## TlIS (at 589 nm)
Experimental results
refractive index: 2.7

## CuGaS2 (I-42d, chalcopyrite)
Experimental results
refractive index: 2.7

## Na4Al3Si3O12Cl (at 589 nm, sodalite)
Experimental results
refractive index: 1.5

## KAlSi3O8 (at 589 nm, microcline, mean refractive index of birefringent crystal)
Experimental results
refractive index: 1.5

## FePO4(H2O)2 (at 589 nm, phosphosiderite, mean index)
Experimental results
refractive index: 1.7

## SiO2 (at 589 nm, quartz, smoky quartz, least principal value)
Experimental results
refractive index: 1.5

## KH2PO4 (at 589 nm, tetragonal, along c, 298 K)
Experimental results
refractive index: 1.5

## LiNbO3 (at 1500 nm)
Experimental results
refractive index: 2.1

## EuF2 (Fm-3m, fluorite)
Experimental results
refractive index: 1.6

## CdS (P63mc, wurtzite)
Experimental results
refractive index: 2.3

## Pb4Cu(SO4)2(OH)6 (at 589 nm, chenite, middle principal value)
Experimental results
refractive index: 1.9

## TiO2 (P42/mnm, at 435.8 nm, rutile, in the basal plane)
Experimental results
refractive index: 2.9

## Na2HPO4 (at 589 nm, middle principal value)
Experimental results
refractive index: 1.5

## Ca10(PO4)6F2 (P63/m, at 589 nm, fluorapatite, in the basal plane)
Experimental results
refractive index: 1.6

## Al2O3 (sapphire, infrared transmission band)
Experimental results
refractive index: 1.6

## (ZrO2)0.8837(Gd2O3)0.1163
Experimental results
refractive index: 2.1